Reported measurements

## SiO2 (amorphous, at 560-590 nm)
Experimental results
refractive index: 1.46

## NaAlSi3O8 (at 589 nm, albite, greatest principal value)
Experimental results
refractive index: 1.54

## NaI (at 589 nm, cubic)
Experimental results
refractive index: 1.774

## Na2SO4(H2O)10 (at 589 nm, greatest principal value, 298 K)
Experimental results
refractive index: 1.398

## Ba2NaNb5O15 (Cmm2, at 632.8 nm, orthorhombic tungsten bronze, least principal value, 303 K)
Experimental results
refractive index: 2.2177

## ZrF4 (C2/c, at 589 nm, monoclinic, greatest principal value)
Experimental results
refractive index: 1.6

## Mg6Mn2(CO3)(OH)16(H2O)4 (at 589 nm, desautelsite)
Experimental results
refractive index: 1.569

## NaMnFe2(PO4)3 (C2/c, at 589 nm, alluaudite, natural sample, Fe/Mn = 2.29, greatest principal value)
Experimental results
refractive index: 1.835

## Si (at 1529 nm, 293 K)
Experimental results
refractive index: 3.4784

## MgCa(SiO3)2 (at 589 nm, least principal value)
Experimental results
refractive index: 1.6726

## KHCO3 (at 656.3 nm, least principal value)
Experimental results
refractive index: 1.379

## Al2O3 (amorphous, at 103.3 nm)
Experimental results
refractive index: 1.87

## HoLiF4 (I41/a, scheelite, in the basal plane)
Experimental results
refractive index: 1.464

## C (at 10600 nm, diamond)
Experimental results
refractive index: 2.38

## LiTaO3 (at 600 nm, in the basal plane)
Experimental results
refractive index: 2.1834

## Na2Ca(CO3)2 (P63/mmc, at 589 nm, zemkorite, in the basal plane)
Experimental results
refractive index: 1.535

## Ca2Si3O7(OH)2(H2O) (at 589 nm, gyrolite, in the basal plane)
Experimental results
refractive index: 1.549

## Mg2Si5Al4O18 (Cccm, at 589 nm, cordierite, middle principal value)
Experimental results
refractive index: 1.55

## SrSiO3 (at 589 nm, greatest principal value)
Experimental results
refractive index: 1.637

## Ca2Al1.89Fe1.11Si3O12(OH) (at 589 nm, epidote, middle principal value)
Experimental results
refractive index: 1.762

## SiO2 (at 100000 nm, α-quartz, in the basal plane)
Experimental results
refractive index: 2.132

## LiAl(Si2O5)2 (at 589 nm, middle principal value)
Experimental results
refractive index: 1.51

## CaF2 (at 1500 nm, 293 K)
Experimental results
refractive index: 1.4263

## RbFe(SeO4)2(H2O)12 (at 589 nm, 291 K)
Experimental results
refractive index: 1.507